Reported measurements

## Fe6(OH)12CO3 (green rust GR1, Fe(II) doublet D2, for Fe, 78 K)
Measured results
quadrupole splitting: 2.55 mm/s

## Fe3(PO4)2(OH)2 (barbosalite, Fe2+ site, 25% area, natural sample 1, for Fe, 298 K)
Measured results
quadrupole splitting: 3.52 mm/s

## KFe3AlSi3O10(OH)2 (annite, Fe2+ inner doublet, synthetic, for Fe, 295 K)
Measured results
quadrupole splitting: 2.17 mm/s

## Ca0.5La0.5FeO2.701 (powder, perovskite, octahedral Fe3+, S=5/2, 51.99 T component, negative sign, for Fe)
Measured results
quadrupole splitting: 0.041 mm/s

## Li13Sn5 (1a site, for Sn, 298 K)
Measured results
quadrupole splitting: 0.48 mm/s

## TeO2 (for Te, 80 K)
Measured results
quadrupole splitting: 6.25 mm/s

## KRuO4 (for Ru, 4.2 K)
Measured results
quadrupole splitting: 0.37 mm/s

## FeN0.098 (austenite (fcc), Fe with 2 N neighbours; random-structure fit, for Fe)
Measured results
quadrupole splitting: 0.4 mm/s